Laboratory data

Al2O3 (polycrystal, for Fe, 1173 to 1373 K) was studied experimentally, and its activation energy of diffusion equals 112 kJ/mol.